- InAs0.91Sb0.09 (F-43m, film, zincblende, X-ray density, 298 K): density (experimental) 5.729 g/cm³
- PbSO4 (anglesite, approximate value): density (experimental) 6.3 g/cm³
- B (298 K): density (experimental) 2.35 g/cm³
- Ag6SnS4Br2 (orthorhombic, calculated from X-ray cell): density (experimental) 5.737 g/cm³
- PbCO3 (cerussite, given as specific gravity): density (experimental) 6.6 g/cm³
- NaI (initial density of shock-compression sample): density (experimental) 3.64 g/cm³
- Pr2(SO4)3(H2O)8 (monoclinic): density (experimental) 2.83 g/cm³
- PtAs2 (Pa-3, sperrylite, calculated from X-ray cell): density (experimental) 10.78 g/cm³
- RbMnBr3 (P63/mmc, CsNiCl3 type, 298 K): density (experimental) 3.98 g/cm³
- K2SnO3(H2O)3 (trigonal): density (experimental) 3.2 g/cm³
- Ca3Al2(SiO4)1.74(H4O4)1.28 (hibschite, garnet, 298 K): density (experimental) 3.13 g/cm³
- MgSiO3 (α' orthorhombic pyroxene, 298 K): density (experimental) 3.166 g/cm³
- InN: density (experimental) 7 g/cm³
- N2 (solid, solid nitrogen): density (experimental) 1.03 g/cm³
- HgS (β): density (experimental) 7.65 g/cm³
- Al2Si4O10(OH)2 (pyrophyllite): density (experimental) 2.79 g/cm³
- Y (P63/mmc, hcp): density (experimental) 4.469 g/cm³
- RbAg4I5 (approximate value): density (experimental) 5.4 g/cm³
- Sm3S4: density (experimental) 6.14 g/cm³
- Bi: density (experimental) 9.9 g/cm³
- K2Pb(SO4)2 (powder, trigonal, calculated from lattice parameters): density (experimental) 4.36 g/cm³
- Ca2(HSiO4)(OH) (Pbca, α-C2SH, X-ray density): density (experimental) 2.721 g/cm³
- Cu5FeS4 (bornite, typical value for natural mineral): density (experimental) 5.09 g/cm³
- CaHo2Se4 (rhombohedral CaHo2Se4 type): density (experimental) 5.75 g/cm³